Values from experiment

[experimental] LiAlSi4O10 (P2/c, petalite): density = 2.378 g/cm³
[experimental] TiO2 (I41/amd, powder, anatase, specific gravity, filler grade, 298 K): density = 3.8 g/cm³
[experimental] K3PO4 (orthorhombic, printed as specific gravity, 290 K): density = 2.564 g/cm³
[experimental] CaHPO4(H2O)2 (brushite, 289 K): density = 2.306 g/cm³
[experimental] Li4SiO4 (orthorhombic, 298 K): density = 2.392 g/cm³
[experimental] (NH4)2S2O6(H2O)0.5 (298 K): density = 1.704 g/cm³
[experimental] Ag (compressed, 293 K): density = 10.503 g/cm³
[experimental] NaAlZr(PO4)2(OH)2(H2O) (wycheproofite, triclinic, calculated from X-ray cell): density = 2.93 g/cm³
[experimental] Al5(OH)13(CO3)(H2O)5 (scarbroite, triclinic): density = 2.17 g/cm³
[experimental] YbCl3(H2O)6 (288 to 298 K): density = 2.57 g/cm³
[experimental] CaCO3 (aragonite): density = 2.947 g/cm³
[experimental] ZrSiO4 (zircon, mineral, from specific gravity): density = 4.7 g/cm³
[experimental] Ca3.7Na0.2K0.1Al5.7Si6.2O24.2Cl0.03(CO3)0.95(SO4)0.03 (P42/n, meionite (scapolite), from X-ray cell): density = 2.757 g/cm³
[experimental] (ZrO2)0.98(Y2O3)0.01(Nd2O3)0.01 (ceramic, tetragonal, coated starting powder): density = 5.97 g/cm³
[experimental] Al23O27N5 (Fd-3m, cubic): density = 3.713 g/cm³
[experimental] MnAl2O4 (galaxite, spinel): density = 4.15 g/cm³
[experimental] Cs2LiYCl6 (Ce-doped scintillator): density = 3.3 g/cm³
[experimental] WO2.72: density = 7.7 g/cm³
[experimental] K3Fe(CN)6 (290 K): density = 1.82 g/cm³
[experimental] K2SO4 (orthorhombic, 293 K): density = 2.665 g/cm³
[experimental] Mg2WO5 (monoclinic): density = 5.6 g/cm³
[experimental] Er2Si2O7 (powder, type B (triclinic), 293 K): density = 6.28 g/cm³
[experimental] ZrSiO4 (I41/amd, zircon, specific gravity, non-metamict): density = 4.69 g/cm³
[experimental] La (hcp): density = 6.17 g/cm³